Laboratory data

Q: What thermal conductivity has been measured for U (973 K)?
A: 40 W/(m K).